Laboratory data

- KAlSiO4 (kalsilite, natural mineral, 2.1% Na2O, 1.6% Fe2O3): unit cell (measured) a = 5.141 Å, c = 8.657 Å
- MnSe (Fm-3m, NaCl type): unit cell (measured) a = 5.456 Å
- C (graphite, pyrolytic graphite, twice the layer spacing): unit cell (measured) c = 6.72 Å
- LaSrMnWO6 (ordered perovskite, pseudocubic cell): unit cell (measured) a = 8.034 Å
- Zn0.6Cu0.4Cr0.5Gd0.04Fe1.46O4 (Fd-3m, powder, cubic spinel): unit cell (measured) a = 8.391 Å
- PuI3 (PuBr3 type): unit cell (measured) a = 14.03 Å, b = 4.3 Å, c = 9.92 Å
- LuNi2B2C (I4/mmm, 298 K): unit cell (measured) c = 10.658 Å
- DyTl3 (Pm-3m, AuCu3 type): unit cell (measured) a = 4.672 Å
- OsAs2 (omeiite, natural mineral, about 14% Ru on Os site, 298 K): unit cell (measured) a = 5.409 Å, b = 6.167 Å, c = 3.021 Å
- LiGaO2(H2O)8 (P3c1): unit cell (measured) a = 6.804 Å, c = 25.6 Å
- Sr(Cr0.5W0.5)O3 (Fm-3m, (NH4)3FeF6 type): unit cell (measured) a = 7.82 Å
- BaPuO3 (Pm-3m, powder, cubic perovskite): unit cell (measured) a = 4.384 Å